Values from experiment

| formula | defect level below the conduction band [eV], experimental |
|---|---|
| Si (double acceptor level, -/2- transition, for Zn) | 0.52 |
| C (diamond, donor, neutral N2 (A centre), for nitrogen pair) | 3.713 |
| GaN (donor, n-type, 1 MeV electron irradiated, proposed identity, for N vacancy-N interstitial complex) | 0.18 |
| GaAs (donor, for Se) | 0.006 |
| Si (Ir-H complex with two hydrogen atoms, for iridium-hydrogen complex) | 0.45 |
| Si (-/0 transition, for vacancy-oxygen pair (A-center)) | 0.18 |
| Si (double acceptor, (-/--), for divacancy) | 0.23 |
| Si (acceptor -/0, interstitial, for Ti) | 0.08 |
| SiC (4H, irradiated n-type, tentative assignment, for divacancy) | 0.96 |
| Si (proton-irradiated n-type, annealed at 250 K, for C interstitial) | 0.16 |
| Si (level E84, slow-diffusing, for Hf) | 0.2 |
| Si (for Mg) | 0.4 |
| Si (acceptor, charge transition -/0, Kr-ion irradiated Cz-Si, for divacancy) | 0.4 |
| Si (donor, for oxygen donor) | 0.15 |
| KBr (thermal trap depth, x-rayed, peak at -130 C, for F' centre (anion vacancy with two electrons)) | 0.32 |
| Si (for Hg) | 0.36 |
| Si (for divacancy) | 0.21 |
| GaN (deep level in Si-doped GaN, for Si) | 0.4 |
| GaAs (donor, midgap level, for EL2 (As antisite or As antisite complex)) | 0.75 |
| GaN (donor, 1 MeV electron irradiated, for N vacancy) | 0.06 |
| Si (acceptor, radiation-induced, for A-center) | 0.17 |
| Si (donor, interstitial, for Sc) | 0.21 |
| GaAs (electron-irradiated, level depends on charge state, tentative defect assignment, for mixed divacancy (Ga vacancy + As vacancy)) | 0.72 |
| Si (interstitial, acceptor, Mn-/Mn0 transition, approximate, for Mn) | 0.13 |
| Si (donor (0/+), DLTS activation energy, for Ti) | 0.08 |
| GaAs (acceptor, extrapolated to 0 K, for Cr) | 0.81 |
| Si (singly negative charge state (VV-), n-type epitaxial, ion-implanted, for divacancy) | 0.41 |
| GaP (isoelectronic electron trap, Zn on Ga site next to O on P site, for Zn-O complex) | 0.3 |
| Si (Er and O co-implanted epitaxial Si, for Er-O complex) | 0.15 |
| Si (n-type, proton-irradiated, for C interstitial) | 0.16 |
| Si (for divacancy) | 0.4 |
| Si (acceptor, for interstitial carbon-substitutional carbon pair (CiCs)) | 0.17 |